Some typical values of the gap are 3.0 eV for SiC (α) and 0.34 eV for OsSi.